Reported measurements

compound & method & unit cell \\
\hline
Cu2(OH)3I (botallackite type) & experiment & a = 5.653 Å, b = 6.157 Å, c = 6.56 Å \\